composition & method & cohesive energy [kJ/mol] \\
\hline
Ce (0 K) & experiment & 423 \\